Reported measurements

Experiments find that K2TaF7 (3p, charging-corrected, relative to vacuum, for K) has a core-level binding energy of 22.4 eV.

Experiment gives CaSb2O6 (P-31m, powder, hexagonal, P-31m, 2p3/2, doped with 2 mol% Mn4+, for Ca) a core-level binding energy of 346.03 eV.

Experiments find that CuAu3 (2p1/2, for Cu) has a core-level binding energy of 951.5 eV.

Experiments find that As (2p3/2, for As) has a core-level binding energy of 1323.6 eV.

Experiment gives Sc (2p1/2, for Sc) a core-level binding energy of 403.58 eV.

Experiments find that MnO2 (powder, β, 2p3/2, for Mn) has a core-level binding energy of 642.2 eV.

Experiment gives Pm (4p3/2, for Pm) a core-level binding energy of 242 eV.

Experiment gives Ni (3s1/2, for Ni) a core-level binding energy of 110.2 eV.

Experiment gives TiO2 (O 1s, O bound to Ti, for O) a core-level binding energy of 530 eV.

Experiment gives Sb (4d5/2, relative to valence band top, for Sb) a core-level binding energy of 32.14 eV.

Experiments find that Cu2ZnSnS4 (film, 2p3/2; pulsed laser deposited, annealed, for Zn) has a core-level binding energy of 1022 eV.

Experiment gives FePd(CN)6 (Fm-3m, Prussian Blue type, 1s, for C) a core-level binding energy of 287.1 eV.